Laboratory data

Q: What elastic constant C44 has been measured for Ge (Fd-3m, diamond cubic, n-type, 45 ohm cm, 298 K)?
A: 66.8 GPa.

Task: give the experimental result for LiF (298 K).
Answer: elastic constant C44 63.58 GPa

Task: give the experimental result for H2 (solid, 4.2 K).
Answer: elastic constant C44 0.11 GPa

Task: give the experimental result for NaCl (cubic, adiabatic, 298 K).
Answer: elastic constant C44 12.8 GPa

Q: What elastic constant C44 has been measured for ThO2 (298 K)?
A: 79.7 GPa.

Q: What elastic constant C44 has been measured for Ti0.596Nb0.404 (Im-3m, bcc, annealed 65 h at 1700 C)?
A: 39.63 GPa.

Task: give the experimental result for Ni (Fm-3m, fcc, 298 K).
Answer: elastic constant C44 124 GPa

Q: What elastic constant C44 has been measured for (ZrO2)0.8448(Y2O3)0.1552 (cubic, 973 K)?
A: 52.6 GPa.

Task: give the experimental result for CoO (cubic, 298 K).
Answer: elastic constant C44 83 GPa

Q: What elastic constant C44 has been measured for CdS (hexagonal, 293 K)?
A: 14.7 GPa.

Q: What elastic constant C44 has been measured for SiO2 (alpha quartz)?
A: 57.94 GPa.

Task: give the experimental result for KF (140 K).
Answer: elastic constant C44 12.84 GPa

Q: What elastic constant C44 has been measured for Cd (P63/mmc, hcp)?
A: 18.5 GPa.

Q: What elastic constant C44 has been measured for Ag0.92In0.08?
A: 45 GPa.

Q: What elastic constant C44 has been measured for Fe (derived from measured Young's and shear moduli)?
A: 112 GPa.

Q: What elastic constant C44 has been measured for Ta (100 K)?
A: 86.09 GPa.